formula, source, standard entropy [J/(mol K)]
GdI3 (298.15 K), measured, 226.4
"Na2O2 (P-62m, hexagonal, 298 K)", measured, 94.8
"MgTe (hexagonal, 298 K)", measured, 74.5
MgCl2 (298 K), measured, 89.63